Experimental results

[measured] Si ((111) face, 7x7 reconstruction): ionisation energy = 5.3 eV
[measured] CuSbSe2 (film, hydrazine solution-processed film): ionisation energy = 4.88 eV
[measured] GaAs ((110) face, cleaved surface): ionisation energy = 5.56 eV
[measured] Cs3Sb (intrinsic photoelectric threshold): ionisation energy = 2.05 eV
[measured] SiC (approximate value): ionisation energy = 6.5 eV
[measured] C (monolayer, graphene): ionisation energy = 4.6 eV
[measured] Si ((111) face, cleaved, 2x1 reconstructed surface, 298 K): ionisation energy = 5.32 eV
[measured] SnS2 (slight surface contamination, possible band bending, 300 K): ionisation energy = 6.44 eV
[measured] GaAs (sum of gap and electron affinity): ionisation energy = 5.5 eV
[measured] GaAs (F-43m, (110) face, zinc blende, cleaved in UHV): ionisation energy = 5.5 eV
[measured] AgCl (photoemission threshold): ionisation energy = 6 eV
[measured] SnO2 (film, film on ITO): ionisation energy = 8.64 eV
[measured] AlSb: ionisation energy = 5.2 eV
[measured] Rb2Te (photoemission threshold): ionisation energy = 3.7 eV
[measured] Si ((111) face, p-type, minutes after vacuum cleavage, 300 K): ionisation energy = 5.15 eV
[measured] BaSnO3: ionisation energy = 7.01 eV
[measured] InP: ionisation energy = 5.85 eV
[measured] GaAs ((110) face, 300 K): ionisation energy = 5.47 eV
[measured] GaAs ((100) face, 298 K): ionisation energy = 5.4 eV
[measured] Si: ionisation energy = 5.15 eV
[measured] InP ((100) face, cleaned and annealed surface): ionisation energy = 5.65 eV
[measured] EuO (to top of occupied 4f states, the highest intrinsic occupied states): ionisation energy = 2.7 eV
[measured] TlI (p-type): ionisation energy = 5.6 eV
[measured] CdTe (photothreshold): ionisation energy = 5.78 eV
[measured] CsPbI2Br (film, approximate, given as HOMO level): ionisation energy = 5.58 eV
[measured] SnO2: ionisation energy = 7.9 eV
[measured] Ge: ionisation energy = 4.9 eV
[measured] InAs ((110) face, 1x1 surface): ionisation energy = 5.37 eV
[measured] InSb: ionisation energy = 4.9 eV
[measured] KI: ionisation energy = 7.19 eV
[measured] PbS: ionisation energy = 5 eV
[measured] CsPbBr3 (film, orthorhombic perovskite, polycrystalline film, measured in air): ionisation energy = 5.3 eV